Values from experiment

[lab-measured] ZnMn2O4 (tetragonally distorted spinel): unit cell = a = 8.09 Å, c = 9.25 Å
[lab-measured] ZnAl2O4 (Fd-3m, spinel): unit cell = a = 8.06 Å
[lab-measured] Mn (P4132, β, quenched from 820 C): unit cell = a = 6.31 Å
[lab-measured] MnNaPO4 (maricite type, Pmnb setting, hydrothermal synthesis): unit cell = a = 6.9 Å, b = 9.09 Å, c = 5.11 Å
[lab-measured] Y2AlCrO6 (double perovskite): unit cell = a = 5.21 Å, b = 5.43 Å, c = 7.46 Å
[lab-measured] RbClO4 (F-43m, cubic, high-temperature phase, above 279 C): unit cell = a = 7.7 Å
[lab-measured] Eu3Ni13B2 (P6/mmm, 298 K): unit cell = a = 4.98 Å, c = 10.88 Å
[lab-measured] Nd4Si3S12 (rhombohedral): unit cell = a = 19.06 Å, c = 7.9 Å
[lab-measured] PbCu(SeO4)(OH)2 (franksousaite): unit cell = a = 9.82 Å, b = 5.73 Å, c = 4.75 Å
[lab-measured] Mn0.48Cr0.43Se (α-MnSe type, solubility-limit composition at 1150 C, cation vacancies): unit cell = a = 5.42 Å
[lab-measured] MnS (Fm-3m, α, NaCl type, 498 K): unit cell = a = 5.24 Å
[lab-measured] AgGaGe2Se6 (orthorhombic γ-phase): unit cell = a = 12.53 Å
[lab-measured] NaAlSiO4 (polycrystal, calcium ferrite type, quenched to ambient pressure, 298 K): unit cell = b = 8.64 Å
[lab-measured] Cu2S (P63/mmc, high chalcocite, high-temperature form, above 103 C): unit cell = a = 3.96 Å, c = 6.72 Å
[lab-measured] CaMoO4 (I41/a, powellite, natural mineral): unit cell = a = 5.22 Å, c = 11.42 Å
[lab-measured] Al2O3 (Fd-3m, powder, eta, spinel-type): unit cell = a = 7.91 Å
[lab-measured] Gd (hexagonal): unit cell = a = 3.63 Å
[lab-measured] Ni3Al (Pm-3m, L1_2): unit cell = a = 3.56 Å
[lab-measured] KAlSi2O6 (Ia-3d, leucite, isometric, high-temperature form, above about 625 C): unit cell = a = 13.4 Å
[lab-measured] MnSi (P213, B20 (FeSi type)): unit cell = a = 4.55 Å
[lab-measured] RhAs2 (arsenopyrite, 298 K): unit cell = b = 6.08 Å
[lab-measured] YPd2Sn (Fm-3m, MnCu2Al type): unit cell = a = 6.7 Å
[lab-measured] GaN (F-43m, zincblende): unit cell = a = 4.51 Å
[lab-measured] Ba(Fe0.5U0.5)O3 ((NH4)3FeF6 type): unit cell = a = 8.31 Å